By experiment, one obtains for Ni3Sn4 (298 K) a Vickers hardness of 365 kgf/mm².